{"formula": "InN (in the vicinity of the band gap)", "source": "lab-measured", "refractive index": 3.05}